Measured properties

Experiments find that KCl (298 K) has a bulk modulus of 17.8 GPa. Experiments find that Cu (300 K) has a bulk modulus of 122.2 GPa.